LiNbO3 (used for 4.2 GHz, along c) by measurement -> static permittivity 28
Ba4Sm9.25Li0.25Ti18O54 (ceramic, microwave frequency) by measurement -> static permittivity 82.1
Sr0.48Ba0.52Nb2O6 by measurement -> static permittivity 380
MgO by measurement -> static permittivity 9.5
SiO2 (amorphous, film, deposited film) by measurement -> static permittivity 4
Ba0.95Ca0.05Ti0.93Zr0.07O3 (ceramic) by measurement -> static permittivity 1950
BaTiO3 (tetragonal, along c, 303 K) by measurement -> static permittivity 106
BaZrO3 (ceramic, microwave frequency) by measurement -> static permittivity 35
LaCl3 (hexagonal, in the basal plane, 293 K) by measurement -> static permittivity 8.45
Li2B4O7 (constant stress, along a) by measurement -> static permittivity 9.33
Ge (typical value, low audio frequency, 298 K) by measurement -> static permittivity 16
Si (high resistivity, approximate, microwave) by measurement -> static permittivity 12
Mg0.4Al2.4O4 (ceramic, spinel, at microwave frequency) by measurement -> static permittivity 7.5
CaLa4Ti5O17 (ceramic, microwave frequency) by measurement -> static permittivity 55.2
CuO (tenorite, 298 K) by measurement -> static permittivity 18.1
BaZr0.3Ti0.7O3 (film, perovskite, zero field, polycrystalline film on Pt/Ti/SiO2/Si) by measurement -> static permittivity 485